Experimental results

Ga2S3 (P63mc, β, wurtzite type, disordered) by measurement -> unit cell a = 3.678 Å
Pb2SnO4 (tetragonal) by measurement -> unit cell a = 8.738 Å
W3Nb14O44 (powder, tetragonal cell) by measurement -> unit cell a = 21.024 Å, c = 3.829 Å
H2O (I41/amd, ice VIII, metastable at atmospheric pressure, 110 K) by measurement -> unit cell a = 4.8 Å, c = 6.99 Å
LiMgVO4 (Fd-3m, spinel, high-pressure spinel form) by measurement -> unit cell a = 8.27 Å
Mn3O4 (I41/amd, hausmannite) by measurement -> unit cell a = 5.762 Å, c = 9.47 Å
KClO4 (F-43m, cubic, 583 K) by measurement -> unit cell a = 7.51 Å
Tl2Ba2Ca2Cu3O10 (Tl-2223, nominal formula, Tl:Ba:Ca:Cu = 0.2:0.286:0.286:0.428) by measurement -> unit cell a = 3.844 Å, c = 35.586 Å
Ni3P (I-4, Ni3P type, annealed at 850 °C, in Ni-P-Sn multiphase sample) by measurement -> unit cell a = 8.956 Å
MgBr2 (P-3m1, CdI2 type) by measurement -> unit cell c = 6.256 Å
N2H6F2 (R-3m) by measurement -> unit cell a = 4.44 Å, c = 14.39 Å
KGe (P-43n) by measurement -> unit cell a = 12.8 Å
BiTe (P-3m1, BiSe type) by measurement -> unit cell a = 4.4 Å, c = 23.97 Å
Tl4P4O12 (P-421c) by measurement -> unit cell a = 7.635 Å, c = 11.087 Å
LiCuO2 (diamagnetic phase) by measurement -> unit cell a = 5.733 Å, b = 2.718 Å, c = 5.622 Å
Pb5Cl(PO4)3 (P63/m, pyromorphite) by measurement -> unit cell a = 9.95 Å, c = 7.32 Å